Reported measurements

According to lab measurements, Al6Si2O13 (mullite, 298 K) has a thermal conductivity of 6 W/(m K).
According to lab measurements, CoSb3 (Im-3, skutterudite, lattice part, 298 K) has a thermal conductivity of 10 W/(m K).
According to lab measurements, CaSO4(H2O)2 (natural, density 2320 kg/m3, 403.2 K) has a thermal conductivity of 1.045 W/(m K).
In the laboratory, CaO (ceramic, 773 K) shows a thermal conductivity of 8.7 W/(m K).
In the laboratory, Al2O3 (R-3c, ceramic, α (corundum), >99.9% purity, high density, 298 K) shows a thermal conductivity of 38.9 W/(m K).
In the laboratory, ZrB2 (ceramic, hot pressed, 97.4% dense, grain size 11 um, 1416 K) shows a thermal conductivity of 92 W/(m K).
According to lab measurements, GdVO4 (along c, 200 K) has a thermal conductivity of 17 W/(m K).
According to lab measurements, Al2O3 (1273 K) has a thermal conductivity of 6.15 W/(m K).